Another example is Ho2O3, with a band gap of 5.3 eV. CsZnHoTe3 has a band gap of 2.12 eV.